Reported measurements

composition, source, thermal conductivity [W/(m K)]
Te (298 K), measured, 2.3
"Ge (cubic, 500 K)", measured, 33.8
"PbSe (polycrystal, total, n-type, doped with 0.34% PbCl2, spark plasma sintered, 923 K)", measured, 1.8
Mo (373 K), measured, 139
In (358 K), measured, 86
"CaSiO3 (polycrystal, wollastonite, average over crystal orientations, 298 K)", measured, 4.03
"CeO2 (ceramic, cubic, 400 K)", measured, 9.6
"MgAl2O4 (spinel, 298 K)", measured, 17
Mg (373 K), measured, 157.3
"Eu0.63Co1.5Fe2.5Sb12 (filled skutterudite, lattice part, 298 K)", measured, 1.1
InP (300 K), measured, 70
Bi2Te3 (in the basal plane), measured, 1.45